As measured, Fe2O3 (R-3c, haematite, along c, 298 K) is found to have a thermal conductivity of 12.1 W/(m K). As measured, Al2SiO5 (andalusite, 293 K) is found to have a thermal conductivity of 7.58 W/(m K). As measured, Ta (commercial purity, 298 K) is found to have a thermal conductivity of 54.4 W/(m K). BeO (ceramic, 99.25% BeO, about 95% dense, 323 K) was studied experimentally, and its thermal conductivity equals 297 W/(m K).